Values from experiment

formula & method & magnetic order \\
\hline
DyRhSn (Fe2P type) & experiment & antiferromagnetic \\
MnO (rhombohedrally distorted NaCl type) & experiment & antiferromagnetic \\
Pt0.3Fe0.7 & experiment & ferromagnetic \\
Fe72Pt28 & experiment & ferromagnetic \\
RbMnF3 (G-type) & experiment & antiferromagnetic \\
MnNb2O6 (Pbcn, columbite, 2 K) & experiment & antiferromagnetic \\
FeOOH (Pnma, goethite (α), weak ferrimagnetism superimposed) & experiment & antiferromagnetic \\
UPt3 (weak, small-moment order) & experiment & antiferromagnetic \\